Reported measurements

formula, source, core-level binding energy [eV]
"TeCl4 (3d5/2, for Te)", measured, 576.9
"SiO2 (amorphous, film, Si 2p, evaporated film on YBa2Cu3O7-x, for Si, 298 K)", measured, 103.6